{"formula": "K2Bi8Se13 (β, total, undoped n-type, 298 K)", "source": "lab-measured", "thermal conductivity [W/(m K)]": 1.28}
{"formula": "TiC (ceramic, hot-pressed or sintered, 298 K)", "source": "lab-measured", "thermal conductivity [W/(m K)]": 17.1}
{"formula": "SiC (pure, 298 K)", "source": "lab-measured", "thermal conductivity [W/(m K)]": 490}
{"formula": "Au0.504Ag0.496 (approximate, composition from weight percent, 77 K)", "source": "lab-measured", "thermal conductivity [W/(m K)]": 24}
{"formula": "Ni (100 K)", "source": "lab-measured", "thermal conductivity [W/(m K)]": 154}
{"formula": "BN (film, hexagonal, 4 layers, suspended, exfoliated, in the basal plane, 300 K)", "source": "lab-measured", "thermal conductivity [W/(m K)]": 286}
{"formula": "Se (polycrystal, hexagonal, 298 K)", "source": "lab-measured", "thermal conductivity [W/(m K)]": 2.1}
{"formula": "C (Fd-3m, polycrystal, diamond, CVD, through thickness (Z))", "source": "lab-measured", "thermal conductivity [W/(m K)]": 2000}